Reported measurements

[lab-measured] Sr (standard enthalpy of vaporization to monatomic gas at 298 K, 298 K): cohesive energy = 164 kJ/mol
[lab-measured] Zn (atomization enthalpy at 298 K, not 0 K, 298 K): cohesive energy = 130.4 kJ/mol
[lab-measured] Ba (enthalpy of atomization at 25 C, 298 K): cohesive energy = 176 kJ/mol
[lab-measured] In (standard enthalpy of atomization): cohesive energy = 244 kJ/mol
[lab-measured] K (Im-3m, bcc, standard sublimation enthalpy): cohesive energy = 90 kJ/mol
[lab-measured] Rb (standard enthalpy of sublimation): cohesive energy = 82 kJ/mol
[lab-measured] Cd (distorted hcp, standard enthalpy of atomisation, 298 K): cohesive energy = 112 kJ/mol
[lab-measured] Cu (atomisation enthalpy at 298 K, 298.15 K): cohesive energy = 338.32 kJ/mol
[lab-measured] Ar (solid, 0 K): cohesive energy = 7.74 kJ/mol
[lab-measured] Mg (P63/mmc, hcp, sublimation enthalpy at 298 K, 298 K): cohesive energy = 147.1 kJ/mol
[lab-measured] Ni (sublimation enthalpy to atoms at 298 K, 298 K): cohesive energy = 430.1 kJ/mol
[lab-measured] Zn (atomization enthalpy at 0 K, 0 K): cohesive energy = 130 kJ/mol
[lab-measured] K (standard enthalpy of sublimation): cohesive energy = 90 kJ/mol
[lab-measured] Zn (hcp, enthalpy of formation of monatomic gas): cohesive energy = 129.3 kJ/mol
[lab-measured] Co (standard enthalpy of atomisation at 298.15 K, 298 K): cohesive energy = 424.7 kJ/mol
[lab-measured] Bi (standard atomisation enthalpy): cohesive energy = 208 kJ/mol
[lab-measured] Ni (enthalpy of sublimation to gaseous atoms): cohesive energy = 430 kJ/mol
[lab-measured] W (atomisation enthalpy): cohesive energy = 846 kJ/mol
[lab-measured] Sn (standard enthalpy of atomisation at 298 K, 298 K): cohesive energy = 302.1 kJ/mol
[lab-measured] Cs (heat of atomisation): cohesive energy = 76.07 kJ/mol
[lab-measured] Te (enthalpy of atomization at 298 K, 298 K): cohesive energy = 199 kJ/mol
[lab-measured] Cd (standard atomisation enthalpy at 298 K, 298.15 K): cohesive energy = 112.8 kJ/mol
[lab-measured] BeS: cohesive energy = 824 kJ/mol
[lab-measured] Co (atomisation enthalpy at 298.15 K, 298.15 K): cohesive energy = 425 kJ/mol
[lab-measured] Pt (atomization enthalpy at 298 K, 298 K): cohesive energy = 565.7 kJ/mol
[lab-measured] Ga (atomisation enthalpy): cohesive energy = 277 kJ/mol
[lab-measured] Dy (atomisation enthalpy at 298 K, 298 K): cohesive energy = 290.4 kJ/mol
[lab-measured] Sn (standard atomisation enthalpy at 298 K, 298 K): cohesive energy = 302 kJ/mol
[lab-measured] Ba (enthalpy of atomisation at 298 K, not 0 K, 298 K): cohesive energy = 179.1 kJ/mol
[lab-measured] SiC (enthalpy of atomization at 25 C, 298 K): cohesive energy = 1230 kJ/mol
[lab-measured] SiO2 (P6422, β-quartz, enthalpy of atomisation from thermochemical data, 873 K): cohesive energy = 1859 kJ/mol
[lab-measured] V (standard enthalpy of atomization, 298 K): cohesive energy = 514 kJ/mol